Measured properties

As measured, ZrN (mean coefficient) is found to have a linear thermal expansion coefficient of 7.2 10⁻⁶/K.

Sr0.7Ce0.3MnO3 was studied experimentally, and its linear thermal expansion coefficient equals 10 10⁻⁶/K.

W (fibre) was studied experimentally, and its linear thermal expansion coefficient equals 4.8 10⁻⁶/K.

As measured, Bi2V0.9Ti0.1O5.5 (oxygen-deficient (5.5-δ), 873 to 1073 K) is found to have a linear thermal expansion coefficient of 9.8 10⁻⁶/K.

CaGeO3 (perovskite, along a, 520 to 673 K) was studied experimentally, and its linear thermal expansion coefficient equals 12 10⁻⁶/K.

MgFeTaO5 (pseudobrookite, Cmcm setting, along b, 293 to 1293 K) was studied experimentally, and its linear thermal expansion coefficient equals 9.1 10⁻⁶/K.

As measured, Al2O3 (α, along c, 273 to 800 K) is found to have a linear thermal expansion coefficient of 8 10⁻⁶/K.

Gd3Sc2Ga3O12 (Ia-3d, garnet, 298 K) was studied experimentally, and its linear thermal expansion coefficient equals 7.3 10⁻⁶/K.

As measured, LaCrO3 (perovskite, high temperature) is found to have a linear thermal expansion coefficient of 9.2 10⁻⁶/K.

As measured, Al2O3 (α) is found to have a linear thermal expansion coefficient of 8.8 10⁻⁶/K.

As measured, EuS (Fm-3m, cubic) is found to have a linear thermal expansion coefficient of 14 10⁻⁶/K.

As measured, La0.5Sr0.5FeO3 (oxygen content 3-delta, 973 to 1273 K) is found to have a linear thermal expansion coefficient of 18 10⁻⁶/K.

As measured, SrAl2Si2O8 (hexacelsian) is found to have a linear thermal expansion coefficient of 8 10⁻⁶/K.

As measured, Zn (polycrystal, cast, approximate, 298 K) is found to have a linear thermal expansion coefficient of 30 10⁻⁶/K.

Tb (P63/mmc, α, close-packed hexagonal, along a, 297 K) was studied experimentally, and its linear thermal expansion coefficient equals 9.3 10⁻⁶/K.

CdS (along c, 323 to 773 K) was studied experimentally, and its linear thermal expansion coefficient equals 3.5 10⁻⁶/K.